Laboratory data

composition	electron mass (measured) [m_e]
Ge (longitudinal, 20 K)	1.54
InP (low temperature, average of measurements from 4.2 to 80 K)	0.081
AlAs (X valley, longitudinal, 300 K)	1.1
Si (conductivity (optical) mass, heavily As-doped n-type)	0.267
GaAs (Gamma valley)	0.067
InP (conductivity)	0.077
InAs	0.0239
CdS (apparent polaron cyclotron mass, H parallel c, photon energy 4.96 meV, in the basal plane, 19 to 38 K)	0.174
HgTe	0.031
CdSe (hexagonal (C6v))	0.13
Ge (longitudinal, 120 K)	1.59
GaAs (isotropic)	0.067
Ba8Cu5.01Si5.93Ge34.28Sn0.55 (Pm-3n, polycrystal, 1.3e+20 carriers per cm³, type-I clathrate, n-type, derived from transport measurements, 300 K)	1.63
InSb (4 K)	0.014
GaN (P63mc, wurtzite, along c, 300 K)	0.21
Te (at photon energy 44.3 meV, nonparabolic band, in the basal plane, 300 K)	0.167
ZnSe (cubic)	0.14
InAs (average weighted mass)	0.023
PbTe (density-of-states)	0.21
Ge (longitudinal, 298 K)	1.588
CdSe (hexagonal)	0.11
Hg0.8Cd0.2Te (3.4e+18 carriers per cm³, at Fermi level, degenerate n-type, 300 K)	0.047
SnO2 (P42/mnm, rutile, in the basal plane)	0.3
Ge (density-of-states, including valley degeneracy)	0.56
GaN (P63mc, wurtzite, density-of-states)	0.2
Ge (heavily Sb-doped n-type)	0.14
CdSb (orthorhombic, transverse)	0.159
CdS (polaron mass, cyclotron mass for B perpendicular to c)	0.18
Si (free-carrier (Drude) optical effective mass, approximate)	0.26
SiC (P63mc, 6H)	0.61
PbS (from low-temperature measurements, longitudinal)	0.105
SiC (P63mc, film, 6H, in the basal plane, 6 K)	0.42